As measured, BaTiO3 (cubic, mean index) is found to have a refractive index of 2.42.
As measured, Fe3(PO4)2(H2O)8 (at 589 nm, greatest principal value) is found to have a refractive index of 1.633.
As measured, FeWO4 (P2/c, at 589 nm, ferberite, greatest principal value) is found to have a refractive index of 2.46.
Na2ZrSi2O7 (P-1, at 589 nm, parakeldyshite, least principal value) was studied experimentally, and its refractive index equals 1.67.
InSb (at 688.8 nm) was studied experimentally, and its refractive index equals 4.909.
As measured, H2O (at 6100 nm, ice, 180 K) is found to have a refractive index of 1.19.
H3BO3 (P-1, at 589 nm, sassolite, middle principal value) was studied experimentally, and its refractive index equals 1.456.
GaSe (at 1152.3 nm, in the basal plane) was studied experimentally, and its refractive index equals 2.9.
As measured, CaF2 (at 404.66 nm, 293 K) is found to have a refractive index of 1.4415.
CaCO3 (at 589 nm, calcite, one index of a birefringent crystal) was studied experimentally, and its refractive index equals 1.658.
As measured, KBr (at 5000 nm) is found to have a refractive index of 1.5346.
Al2O3 (R-3c, at 3200 nm, sapphire) was studied experimentally, and its refractive index equals 1.704.
TlAlSiO4 (at 589 nm, middle principal value) was studied experimentally, and its refractive index equals 1.78.
Bi4Si3O12 was studied experimentally, and its refractive index equals 2.06.
As measured, SnO2 (film, 3.6e+19 carriers per cm³, oxygen-deficient SnOx, undoped, spray-deposited) is found to have a refractive index of 2.
As measured, Co3(AsO4)2(H2O)8 (at 589 nm, erythrite, middle principal value) is found to have a refractive index of 1.663.
MgSiO3 (at 589 nm, enstatite, natural gem, Kenya, may contain minor Fe, greatest principal value) was studied experimentally, and its refractive index equals 1.662.
Co (at 1240 nm) was studied experimentally, and its refractive index equals 4.46.
As measured, Li2BeSiO4 (at 589 nm, liberite, middle principal value) is found to have a refractive index of 1.633.
As measured, Ge (at 600 nm, 300 K) is found to have a refractive index of 5.75.
PbF2 (film, at 5000 nm) was studied experimentally, and its refractive index equals 1.71.
Ca(UO2)2(PO4)2(H2O)8 (at 589 nm, autunite, greatest principal value) was studied experimentally, and its refractive index equals 1.577.
As measured, MgF2 (ceramic, at 3000 nm, hot pressed) is found to have a refractive index of 1.364.
As measured, YVO4 (at 1341.4 nm, in the basal plane) is found to have a refractive index of 1.9498.
As measured, Mn2Al3Si5AlO18 (at 589 nm, cordierite, greatest principal value) is found to have a refractive index of 1.558.
As measured, Na2CaAl4Si10O28(H2O)20 (at 589 nm, faujasite, approximate, fully hydrated) is found to have a refractive index of 1.48.
MgFe4(OH)2(SO4)6(H2O)20 (at 589 nm, least principal value) was studied experimentally, and its refractive index equals 1.51.
As measured, TiO2 (P42/mnm, rutile) is found to have a refractive index of 2.72.
NaCa2Al5Si13O36(H2O)14 (at 589 nm, stilbite, middle principal value) was studied experimentally, and its refractive index equals 1.5.
Cu (at 550 nm) was studied experimentally, and its refractive index equals 0.76.
As measured, S (at 589 nm, middle principal value, 298 K) is found to have a refractive index of 2.038.
As measured, CdS (at 630 nm, hexagonal) is found to have a refractive index of 2.44.